Some typical values of the band gap are 9.0 eV for SiO₂ and 2.03 eV for MgSiP₂.